## CrB2 (hexagonal)
Measured results
thermal conductivity: 20.4 W/(m K)

## C (diamond, type IIa, 100 K)
Measured results
thermal conductivity: 10000 W/(m K)